E_g(Pb2TiOF(SeO3)2Cl) = 3.34 eV.

The energy gap in tin dichloride amounts to 3.9 eV.